By experiment, one obtains for SiO2 (amorphous, film, evaporated quartz, visible region) a refractive index of 1.45.